Reported measurements

formula & method & diffusion prefactor D0 [cm²/s] \\
\hline
Si (interstitial solute, for Li) & experiment & 0.0025 \\
Ge (apparent diffusivity, dissociative mechanism, for Ag) & experiment & 0.044 \\
Te (polycrystal, for Hg, 543 to 713 K) & experiment & 3.14e-05 \\
Si (interstitial mechanism contribution, for Si) & experiment & 2980 \\
Cr0.615Fe0.385 (for Fe, 1323 to 1423 K) & experiment & 200 \\
Si (singly positive vacancy component, for Ga) & experiment & 28.5 \\
Ti0.898Fe0.102 (Im-3m, bcc, 11.7 wt% Fe, for Fe, 1122 to 1469 K) & experiment & 2.14 \\
Cu (fcc, dilute limit, for H) & experiment & 0.0113 \\
CdTe (condition labelled II, undefined, for Cd, 923 to 1173 K) & experiment & 15.8 \\
Pb (for Cu, 498 to 598 K) & experiment & 0.0079 \\
Cu (for Si, 973 to 1073 K) & experiment & 0.037 \\
CaTiSiO5 (titanite, for Pb) & experiment & 1.1 \\
Al (Fm-3m, fcc, for H) & experiment & 0.21 \\
Zr (β, for S, 1428 to 1523 K) & experiment & 28 \\
Pb0.5Tl0.5 (for Pb, 480 to 596 K) & experiment & 0.231 \\
Mo (for O, 433 K) & experiment & 0.03 \\
V0.85Nb0.15 (intrinsic diffusion coefficient, for Nb, 1677 to 2023 K) & experiment & 0.049 \\
InAs (F-43m, zincblende, for Ge) & experiment & 3.74e-06 \\
CdTe (for Cd, 973 to 1273 K) & experiment & 1.26 \\
CdS (same parallel and perpendicular to c, for Cu, 723 to 1023 K) & experiment & 0.0015 \\
PbS (S excess, for S) & experiment & 4.56e-05 \\
Cu (for Pt, 1023 to 1348 K) & experiment & 0.67 \\
Fe (δ, for Al) & experiment & 5.9 \\
W (bulk diffusion, for Th, 2400 K) & experiment & 1 \\